Experimental results

Zn(BF4)2(H2O)6 (hexagonal) | measured | unit cell a = 15.24 Å, c = 5.3 Å
V3Ge (Pm-3n, A15) | measured | unit cell a = 4.76 Å
Ba((UO2)3O2(OH)3)2(H2O)4 (billietite) | measured | unit cell a = 12.07 Å, b = 30.17 Å, c = 7.15 Å
ScAlCoO4 (R-3m, (1,1)-type) | measured | unit cell a = 3.25 Å, c = 25.19 Å
Mn3Ga (Fm-3m, film, D0_3, cubic, out-of-plane parameter, film on V (001)) | measured | unit cell a = 5.91 Å
Na0.5K0.5Cl | measured | unit cell a = 5.99 Å
LiB3O5 | measured | unit cell a = 8.49 Å
Cu2ZnSiS4 (α, orthorhombic) | measured | unit cell b = 6.4 Å
Ba7.668Ga15.549Mg0.012Sn30.771 (I-43m, type-VIII clathrate, 300 K) | measured | unit cell a = 11.6 Å
Ca5(SiO4)2(SO4) (orthorhombic, axis setting with a = 1018 pm) | measured | unit cell b = 15.4 Å
PdZn (P4/mmm, L1_0) | measured | unit cell a = 4.14 Å
Ca6.4(H0.6Si2O7)2(OH)2 (killalaite) | measured | unit cell a = 6.81 Å, b = 15.46 Å, c = 6.81 Å
CdV2O4 (Fd-3m) | measured | unit cell a = 8.7 Å
Eu2GeS4 (monoclinic) | measured | unit cell c = 6.67 Å
CuMg2 (oF48) | measured | unit cell a = 5.28 Å, b = 9.07 Å, c = 18.25 Å
SmCu4Ag (F-43m, powder, AuBe5 type) | measured | unit cell a = 7.19 Å